Measurements on BaTiO3 (tetragonal perovskite, mono-domain) yield a piezoelectric coefficient d33 of 149 pC/N.